MnCl2 (Curie-Weiss fit, 13.9 to 300 K) was studied experimentally, and its Curie-Weiss temperature equals -3.3 K.

Na2MnF5 (Curie-Weiss fit, high-temperature region) was studied experimentally, and its Curie-Weiss temperature equals -91 K.

As measured, EuY2S4 (Pnma, CaFe2O4 type) is found to have a Curie-Weiss temperature of -1 K.

As measured, MnSO4 is found to have a Curie-Weiss temperature of -24 K.